- TiOF (P42/mnm, rutile): Curie-Weiss temperature (measured) -77 K
- NdPt2Si2: Curie-Weiss temperature (measured) -4.5 K
- CeAl2: Curie-Weiss temperature (measured) -32 K
- LaTi0.2Co0.8O3: Curie-Weiss temperature (measured) -14 K
- Y3Fe5O12 (amorphous, twin-roller quenched): Curie-Weiss temperature (measured) -500 K
- CeZn11 (I41/amd, BaCd11 type): Curie-Weiss temperature (measured) 26 K
- Ni (Fm-3m, fcc): Curie-Weiss temperature (measured) 650 K
- HoNiSn (Pnma, TiNiSi type): Curie-Weiss temperature (measured) -2 K
- KVF3 (Pm-3m, cubic perovskite): Curie-Weiss temperature (measured) -220 K
- LiNiO2 (slightly Ni-rich Li1-zNi1+zO2, z about 0.027; fit 50 K to room temperature): Curie-Weiss temperature (measured) 30 K
- MoCl5: Curie-Weiss temperature (measured) 23 K
- RbMnF3 (Pm-3m, cubic): Curie-Weiss temperature (measured) -118 K
- ErP: Curie-Weiss temperature (measured) 2 K
- PrVO3 (distorted perovskite, annealed sample): Curie-Weiss temperature (measured) -85 K
- PrCo4B (P6/mmm, CeCo4B type): Curie-Weiss temperature (measured) 462 K
- EuCd2Sb2: Curie-Weiss temperature (measured) 3 K
- Ti4O7 (Curie-Weiss fit with temperature-independent term, above the transition up to 500 K): Curie-Weiss temperature (measured) -28.84 K
- DyRu2Ge2: Curie-Weiss temperature (measured) -8 K
- Ho3Al2: Curie-Weiss temperature (measured) 10 K
- Sr(Cu0.99Zn0.01)2O3 (approximate, Curie-Weiss fit 15-30 K): Curie-Weiss temperature (measured) -2 K
- MnS (γ): Curie-Weiss temperature (measured) -938 K
- LaFe4Al8 (I4/mmm, ThMn12 type): Curie-Weiss temperature (measured) -68 K
- Fe2(MoO4)3: Curie-Weiss temperature (measured) -56 K
- MnTe (polycrystal, hexagonal): Curie-Weiss temperature (measured) -690 K